Laboratory data

As measured, TaN (hexagonal, 298 K) is found to have a resistivity of 128 μΩ cm. Cu0.977Al0.023 (1 wt% Al, 273 K) was studied experimentally, and its resistivity equals 4.46 μΩ cm. Al (99.8% purity) was studied experimentally, and its resistivity equals 2.8 μΩ cm. As measured, Os (273 K) is found to have a resistivity of 8.9 μΩ cm. Pd (bulk metal, 293 K) was studied experimentally, and its resistivity equals 11 μΩ cm. As measured, YBa2Cu3O7 (optimally doped, oxygen content 7-delta, along b, 298 K) is found to have a resistivity of 80 μΩ cm. As measured, Cu (Fm-3m, polycrystal, fcc, electrodeposited, 99.8% pure, 293 K) is found to have a resistivity of 1.7 μΩ cm. As measured, WC (P-6m2, 298 K) is found to have a resistivity of 17 μΩ cm. K (293 K) was studied experimentally, and its resistivity equals 7.19 μΩ cm. NbC0.42 (hexagonal, 293 K) was studied experimentally, and its resistivity equals 162 μΩ cm. As measured, Sn (gray tin, 298 K) is found to have a resistivity of 330 μΩ cm. Zn (hexagonal, in the basal plane) was studied experimentally, and its resistivity equals 5.8 μΩ cm. As measured, Au (given as conductivity) is found to have a resistivity of 2.17 μΩ cm. As measured, TiB2 (P6/mmm, AlB2 type, 323 K) is found to have a resistivity of 10 μΩ cm. As measured, Bi (trigonal, 295 K) is found to have a resistivity of 116 μΩ cm. As measured, Rh (293 K) is found to have a resistivity of 4.74 μΩ cm. As measured, VC (cubic) is found to have a resistivity of 65 μΩ cm. As measured, Nd1.83Ce0.17CuO4 (in the basal plane, 300 K) is found to have a resistivity of 500 μΩ cm. As measured, TiB2 (16.5 and 90 deg to growth axis, 298 K) is found to have a resistivity of 6.7 μΩ cm. As measured, Mg (in the basal plane, 100 K) is found to have a resistivity of 0.983 μΩ cm. As measured, Ni0.702Fe0.198Rh0.1 (Fm-3m, polycrystal, fcc) is found to have a resistivity of 59.8 μΩ cm. As measured, Ca12Al14O32 (electride C12A7:e-, metallic conductivity, approximate, 298 K) is found to have a resistivity of 666.7 μΩ cm. Sc (α, along c, 298 K) was studied experimentally, and its resistivity equals 26.9 μΩ cm. Mo (1600 K) was studied experimentally, and its resistivity equals 41.2 μΩ cm.